Laboratory data

According to lab measurements, Nd (P63/mmc, double cph) has a Néel temperature of 19 K.
In the laboratory, BaFeF4 shows a Néel temperature of 54 K.
In the laboratory, Tb2S3 (Pnma, α, Gd2S3 type, lower of two successive transitions) shows a Néel temperature of 3.5 K.
According to lab measurements, Nd0.2Dy0.8Sb (approximate) has a Néel temperature of 12 K.
In the laboratory, MnTiO3 (R-3, ilmenite) shows a Néel temperature of 64 K.
In the laboratory, Cs2CuCl4 (tetragonal, in 0.01 T field parallel to c) shows a Néel temperature of 9 K.
According to lab measurements, MnS (α (alabandite), approximate value) has a Néel temperature of 160 K.
According to lab measurements, FeTiO3 (R-3, ilmenite, printed as Curie temperature) has a Néel temperature of 55 K.
According to lab measurements, DyAlGa (P6/mmm, AlB2 type, upper of two listed transitions) has a Néel temperature of 52 K.
According to lab measurements, UO2 has a Néel temperature of 31 K.
According to lab measurements, GdPb3 (in 6.5 kOe field) has a Néel temperature of 17 K.
According to lab measurements, LaFeO3 (orthorhombic distorted perovskite, canted antiferromagnet, printed as Curie temperature) has a Néel temperature of 738 K.
In the laboratory, Dy3Al5O12 (garnet) shows a Néel temperature of 2.5 K.
According to lab measurements, Cr0.989V0.011 has a Néel temperature of 230 K.
In the laboratory, SmAlO3 (Pnma, orthorhombic) shows a Néel temperature of 1.3 K.
According to lab measurements, KMnF3 (perovskite, zero field, on cooling) has a Néel temperature of 88 K.
According to lab measurements, Mn3Zn0.41Ag0.41N (onset on cooling, complete at 220 K) has a Néel temperature of 235 K.
In the laboratory, CeAl (CeAl type) shows a Néel temperature of 10 K.
In the laboratory, FeTiO3 (R-3, ilmenite, approximate) shows a Néel temperature of 60 K.
According to lab measurements, EuSe (metamagnetic; ferromagnetic ordering below 2.8 K) has a Néel temperature of 4.6 K.
According to lab measurements, ErFe3(BO3)4 has a Néel temperature of 39 K.
In the laboratory, Dy (helical to paramagnetic transition) shows a Néel temperature of 179 K.
According to lab measurements, GdVO3 (distorted perovskite, V sublattice) has a Néel temperature of 118 K.
In the laboratory, CrAs (Pnma, MnP type, double helical order) shows a Néel temperature of 250 K.